Measured properties

PbSe (single valley, L-point maximum, transverse, 298 K) | measured | hole mass 0.047 m_e
InP (conductivity) | measured | hole mass 0.3 m_e
PbTe (from low-temperature measurements, transverse) | measured | hole mass 0.024 m_e
AgBr (Fm-3m, rocksalt, polaron mass, L point, transverse) | measured | hole mass 0.79 m_e
Si (average weighted mass) | measured | hole mass 0.56 m_e
Bi (cyclotron mass of semimetal, magnetic field along C1 or C2, liquid helium temperature, in the basal plane) | measured | hole mass 0.2 m_e
InAs (F-43m, zincblende, light holes) | measured | hole mass 0.024 m_e
InP (F-43m, zincblende, Zn- or Cd-doped, 1e17-1e19 holes per cm3, 300 K) | measured | hole mass 0.8 m_e
InAs (F-43m, zincblende, heavy holes) | measured | hole mass 0.39 m_e
InP (F-43m, zincblende) | measured | hole mass 0.6 m_e
GaP (F-43m, zincblende, along [111], heavy holes, 300 K) | measured | hole mass 0.67 m_e
Si (Fd-3m, diamond, heavy holes) | measured | hole mass 0.52 m_e
Si (single effective value) | measured | hole mass 0.55 m_e
AlSb (F-43m, sphalerite) | measured | hole mass 0.39 m_e
CdSe (in the basal plane) | measured | hole mass 0.45 m_e
CdS (P63mc, wurtzite, density-of-states, 298 K) | measured | hole mass 1.3 m_e